Reported measurements

- PbS (at 1000 nm, galena, polished ore, in air, mean of many measurements): reflectance (measured) 37.4 %
- PbCl2 (at 33000 nm, residual-ray band): reflectance (measured) 6.9 %
- Ta (at 2000 nm): reflectance (measured) 90 %
- CoS2 (at 546 nm, cattierite): reflectance (measured) 33.4 %
- Ni (at 357 nm, polished surface): reflectance (measured) 49 %
- Mn (at 1215 nm): reflectance (measured) 67.3 %
- Au (film, at 400 nm, freshly evaporated mirror coating, normal incidence): reflectance (measured) 38.7 %
- Ag (film, at 5000 nm, typical mirror coating on glass): reflectance (measured) 98.9 %
- W (at 1060 nm, mainly polished surfaces, 298 K): reflectance (measured) 58 %
- Pt (film, at 2000 nm, normal incidence, mirror coating): reflectance (measured) 81.8 %
- Co3S4 (Fd-3m, at 400 nm, linnaeite, mean value, unpolarised, in air): reflectance (measured) 41.5 %
- NiSbS (at 589 nm, ullmannite): reflectance (measured) 45.7 %
- Fe (at 650 nm, polished surface, 293 K): reflectance (measured) 59.5 %
- Au0.561Ag0.439 (at 541 nm, 700 fine): reflectance (measured) 86.2 %
- MgO (at 22200 nm, reststrahlen peak maximum, 298 K): reflectance (measured) 82 %
- MgAl2O4 (spinel, visible light): reflectance (measured) 8 %